Measured properties

In the laboratory, TaFeTe4 (α, before annealing) shows a unit cell of a = 12.38 Å.
In the laboratory, CuMgSb (cubic) shows a unit cell of a = 6.164 Å.
According to lab measurements, AgInTe2 (I-42d, polycrystal, chalcopyrite) has a unit cell of a = 6.43 Å, c = 12.64 Å.
According to lab measurements, Ni2P4O12 (Cu2P4O12 type cyclotetraphosphate) has a unit cell of a = 11.65 Å, b = 8.241 Å, c = 9.857 Å.